Measured properties

formula & method & Young's modulus [GPa] \\
\hline
Cu (approximate, engineering design value) & experiment & 125 \\
Fe (listed jointly for iron and steel, 298 K) & experiment & 210 \\
C (monolayer, graphene, single-layer graphene, in the basal plane) & experiment & 1020 \\
Al & experiment & 67 \\
Cu (298 K) & experiment & 131 \\
Si3N4 (ceramic, commercial dense grade Ceralloy 147A, 293 K) & experiment & 285 \\
NbC & experiment & 452 \\
Al (polycrystal, rolled, typical commercial metal) & experiment & 69 \\
SiC (polycrystal, chemical vapour composite, beta-SiC seeded with alpha-SiC grains, 298 K) & experiment & 457 \\
ZnS (polycrystal, cubic, polycrystal average from single-crystal data, 293 K) & experiment & 87 \\
Mg85Y10Cu5 (amorphous, melt-spun metallic glass) & experiment & 44 \\
Be (293 K) & experiment & 290 \\
Cu (polycrystal, cold-rolled then recrystallized textured sheet, in sheet plane, along 45 deg to rolling direction) & experiment & 121 \\
Ta0.99O0.01 (oxygen dissolved in annealed tantalum) & experiment & 188 \\
K (Im-3m, bcc, 90 K) & experiment & 3.5 \\
Cd (P63/mmc, hcp, in the basal plane) & experiment & 81 \\